Measured properties

In the laboratory, BaH2 (orthorhombic) shows a formation enthalpy of -41 kcal/mol. According to lab measurements, BaH2 (298 K) has a formation enthalpy of -45.44 kcal/mol. In the laboratory, UAl4 (298 K) shows a formation enthalpy of -31 kcal/mol. According to lab measurements, HBO2 (II, monoclinic, 298 K) has a formation enthalpy of -190 kcal/mol. According to lab measurements, ZrF4 (298 K) has a formation enthalpy of -445 kcal/mol. According to lab measurements, AlAs has a formation enthalpy of -28 kcal/mol. In the laboratory, CaHfO3 (298 K) shows a formation enthalpy of -433 kcal/mol. According to lab measurements, CuS (298 K) has a formation enthalpy of -11.6 kcal/mol.